Take the band gap of Ga4Pb4GeS12 to be 2.35 eV. Another example is GaInO3, with a band gap of 3.3 eV. AgGaSe2 has a 1.8 eV band gap. Consider Ga0.6In0.4Sb, which has a band gap of 0.4 eV.